composition	exciton binding energy (lab-measured) [meV]
CdSe (ground-state exciton effective Rydberg)	15
CsPbBr3 (bulk, approximate)	40
GaN (A exciton, from n=1 and n=2 peaks in hydrogen model, small residual strain, 15 K)	25.7
CdSe (B exciton)	16
ZnO (A exciton)	60
ZnO (P63mc, zincite, A valence band, 15 to 300 K)	65
ZnO (P63mc, wurtzite, A, B and C excitons very similar)	60
CuGaSe2 (film)	13
ZnO (P63mc, wurtzite, free exciton, thermal quenching of luminescence)	60
GaN (P63mc, film, wurtzite, A-exciton, film on sapphire under biaxial compressive strain, 10 K)	26
CdSe (P63mc, wurtzite, direct, A exciton)	15
ZnSe (exciton Rydberg energy)	19